Laboratory data

Researchers measured SrIr2 (Fd-3m, MgCu2 type) and found that its unit cell is a = 7.684 Å. When PuCl3 (hexagonal) is measured, the unit cell is a = 7.395 Å, c = 4.246 Å. When Pb2(UO2)3(PO4)2(OH)4(H2O)3 (dumontite) is measured, the unit cell is a = 8.16 Å, b = 16.73 Å, c = 7.02 Å. When SnTaS2 (hexagonal) is measured, the unit cell is a = 3.28 Å. Researchers measured Mg4Si6O15(OH)2(H2O)6 (sepiolite) and found that its unit cell is a = 5.28 Å. Researchers measured FeMn4(OH)11 (hexagonal) and found that its unit cell is a = 3.21 Å, c = 23.7 Å. When Eu (Im-3m, bcc, 297 K) is measured, the unit cell is a = 4.583 Å. When Zn(NH3)6I2 (J1_1 type) is measured, the unit cell is a = 10.98 Å. When Ar (Fm-3m, fcc, low temperature) is measured, the unit cell is a = 5.311 Å. Researchers measured Fe3Ga4 (Fe3Ga4 type, monoclinic) and found that its unit cell is a = 10.091 Å, b = 7.666 Å, c = 7.866 Å. When TlSbSe2 (orthorhombic) is measured, the unit cell is a = 4.2 Å, b = 9 Å, c = 24 Å. Researchers measured AlPO4 (berlinite (trigonal), 173 K) and found that its unit cell is a = 4.927 Å, c = 10.918 Å.